Experimental results

Q: What core-level binding energy has been measured for As40Se45Sb15 (amorphous, film, Se 3d, after laser illumination, for Se)?
A: 54.54 eV.

Task: give the experimental result for MgO (1s, for Mg).
Answer: core-level binding energy 1305 eV

Q: What core-level binding energy has been measured for YF3 (4p, for Y)?
A: 27 eV.

Task: give the experimental result for Au (film, 4f7/2, for Au).
Answer: core-level binding energy 84.25 eV